Reported measurements

In the laboratory, Na4Hf(SO4)4(H2O)2 shows a monoclinic angle β of 92.09 °.

In the laboratory, Zn5(OH)6(CO3)2 (hydrozincite) shows a monoclinic angle β of 95.5 °.

According to lab measurements, SrCrO4 (monoclinic) has a monoclinic angle β of 103.2 °.

In the laboratory, AlPO4(H2O)2 (metavariscite, monoclinic, axis setting with c shortest) shows a monoclinic angle β of 89.5 °.

According to lab measurements, Hg2Te2O7 (α, monoclinic) has a monoclinic angle β of 112.04 °.

In the laboratory, Sr9In(PO4)7 (monoclinic, low-temperature modification, alternative cell setting with a 1804.25 pm) shows a monoclinic angle β of 132.93 °.

In the laboratory, AlBr3 (AlBr3 type, monoclinic) shows a monoclinic angle β of 96 °.

In the laboratory, Fe4.2Mg2.8Si8O22(OH)2 (cummingtonite) shows a monoclinic angle β of 101.97 °.

According to lab measurements, (NH4)17.6Na0.07K0.02Ca0.92Al19.58Si52.42O144(H2O)36.6 (stilbite, NH4-exchanged natural stilbite, hydrated, F2/m setting) has a monoclinic angle β of 89.56 °.

In the laboratory, Mn3Mn2Al(Si3AlO10)(OH)8 (pennantite) shows a monoclinic angle β of 96.8 °.

According to lab measurements, KMn8O16 (powder, cryptomelane, monoclinic, natural K-deficient sample with minor Na, Ca, Al) has a monoclinic angle β of 91.467 °.

In the laboratory, Ag3Mn2Pb4Sb7As4S24 (powder, oyonite) shows a monoclinic angle β of 90.26 °.

In the laboratory, Pb4Sb6S13 (robinsonite, monoclinic) shows a monoclinic angle β of 93.9 °.

In the laboratory, Li15(Ge0.75P0.25O4)4 (powder, γII-Li3PO4 type) shows a monoclinic angle β of 90.06 °.

According to lab measurements, Th(OH)2CrO4(H2O) has a monoclinic angle β of 113.87 °.

In the laboratory, Pb5Sb6S14 (monoclinic) shows a monoclinic angle β of 126.25 °.